Laboratory data

ZnS (for Au) was studied experimentally, and its diffusion prefactor D0 equals 0.000175 cm²/s.
As measured, Ge (dilute, below 1200 K, for Li) is found to have a diffusion prefactor D0 of 0.0025 cm²/s.
In (for In, in the basal plane, 317 to 417 K) was studied experimentally, and its diffusion prefactor D0 equals 3.7 cm²/s.
As measured, Pd0.8Ag0.2 (for H) is found to have a diffusion prefactor D0 of 0.0034 cm²/s.
KCl (Cl2 atmosphere, for OH, 670 to 788 K) was studied experimentally, and its diffusion prefactor D0 equals 300000 cm²/s.
As measured, Co0.89Ni0.11 (polycrystal, ferromagnetic region, for Co, 1137 to 1321 K) is found to have a diffusion prefactor D0 of 0.61 cm²/s.
GaAs (acceptor dopant, for Cd) was studied experimentally, and its diffusion prefactor D0 equals 0.05 cm²/s.
AgBr (for Br, 643 to 688 K) was studied experimentally, and its diffusion prefactor D0 equals 9.4e+08 cm²/s.
Pr (bcc, for Au) was studied experimentally, and its diffusion prefactor D0 equals 0.033 cm²/s.
As measured, Zr (α, for N, 673 to 1098 K) is found to have a diffusion prefactor D0 of 0.015 cm²/s.
Au (for Au, 953 to 1333 K) was studied experimentally, and its diffusion prefactor D0 equals 0.265 cm²/s.
In (for Ag, in the basal plane, 298 to 413 K) was studied experimentally, and its diffusion prefactor D0 equals 0.52 cm²/s.
As measured, PbS (S excess 1e18 cm-3, for S, 773 to 1023 K) is found to have a diffusion prefactor D0 of 4.6e-05 cm²/s.
Si (for Li) was studied experimentally, and its diffusion prefactor D0 equals 0.0019 cm²/s.
As measured, U (γ, for Fe, 1050 to 1350 K) is found to have a diffusion prefactor D0 of 0.00027 cm²/s.
As measured, PbSe (doped 0.5 mol% Ag2Se, for Pb) is found to have a diffusion prefactor D0 of 4.5e-07 cm²/s.